Values from experiment

CaAl2Si4O12(H2O)4 (at 589 nm, laumontite, average for natural mineral, middle principal value) was studied experimentally, and its refractive index equals 1.517.
As measured, Na2HPO3(H2O)5 (at 589 nm, 298 K) is found to have a refractive index of 1.443.
As measured, CeAl3(PO4)2(OH)6 (at 589 nm, florencite, natural mineral, Brazil, in the basal plane) is found to have a refractive index of 1.68.
As measured, BaZnF4 (at 530 nm, along b) is found to have a refractive index of 1.499.
As measured, NaClO3 (at 694.3 nm) is found to have a refractive index of 1.512.
As measured, Ca6Al2(SO4)3(OH)12(H2O)26 (at 589 nm, ettringite, along c) is found to have a refractive index of 1.458.
As measured, YAl3(BO3)4 (at 404.7 nm, Nd-doped (NYAB), along c) is found to have a refractive index of 1.7192.
As measured, Na4Al3Si9O24Cl (at 589 nm, marialite, along c, 298 K) is found to have a refractive index of 1.537.
As measured, ZnS (at 500 nm) is found to have a refractive index of 2.42.
As measured, NaCl (average, nominally visible light, 298 K) is found to have a refractive index of 1.54.
K2UO2(SO4)2(H2O)2 (at 580 nm, least principal value, 298 K) was studied experimentally, and its refractive index equals 1.5144.
As measured, MgO (at 3800 nm) is found to have a refractive index of 1.6734.